Experiments find that SnSe0.985Cl0.015 (polycrystal, 1e+17 carriers per cm³, p-type, 773 K) has a Seebeck coefficient of 399.3 μV/K.
Experiments find that VC (298 K) has a Seebeck coefficient of -4.12 μV/K.
Experiment gives InAs0.95P0.05 (polycrystal, n-type, carriers 5e16 to 5e17 per cm3, 613 K) a Seebeck coefficient of -260 μV/K.
Experiments find that Pb0.96Cd0.04Se (5.9e+19 carriers per cm³, face-centred cubic, n-type, 1% Sb-doped, 298 K) has a Seebeck coefficient of -80 μV/K.
Experiments find that ThN (high-density zone-melted, interpolated between measurements, 200 K) has a Seebeck coefficient of 0.3 μV/K.
Experiments find that Ba0.06Yb0.22Co3.77Fe0.23Sb12 (Im-3, 3e+20 carriers per cm³, filled skutterudite, n-type, 298 K) has a Seebeck coefficient of -154.3 μV/K.
Experiments find that Bi0.3Sb1.7Te3 (polycrystal, 1.8e+19 carriers per cm³, p-type, 323 K) has a Seebeck coefficient of 187.94 μV/K.
Experiment gives Zn (in the basal plane, 273 K) a Seebeck coefficient of 2.3 μV/K.
Experiments find that Y (older Pb reference scale, along c, 273 K) has a Seebeck coefficient of -0.5 μV/K.